Reported measurements

Task: give the experimental result for CdAl4O7.
Answer: monoclinic angle β 106 °

Q: What monoclinic angle β has been measured for LiTaGeO5 (sphene type)?
A: 120 °.

Task: give the experimental result for Mg2B2O5 (suanite).
Answer: monoclinic angle β 104 °

Task: give the experimental result for Na2ZrSi3O9(H2O)2 (catapleiite).
Answer: monoclinic angle β 90 °

Task: give the experimental result for NiP2 (NiP2 type).
Answer: monoclinic angle β 126 °

Q: What monoclinic angle β has been measured for PdP2 (PdP2 type)?
A: 112 °.

Q: What monoclinic angle β has been measured for Ca3Al2O6(CaCl2)0.5(Ca(OH)2)0.37(CaCO3)0.13(H2O)11 (hydrocalumite, natural, minor MgO and alkali impurities)?
A: 104 °.

Q: What monoclinic angle β has been measured for ZnWO4 (monoclinic)?
A: 89 °.

Q: What monoclinic angle β has been measured for (NO)Tb2(NO3)7(H2O)4?
A: 93 °.

Q: What monoclinic angle β has been measured for LiAl(SiO3)2 (spodumene, 298 K)?
A: 110 °.

Q: What monoclinic angle β has been measured for WO2?
A: 121 °.

Q: What monoclinic angle β has been measured for BaAlF5 (γ)?
A: 91 °.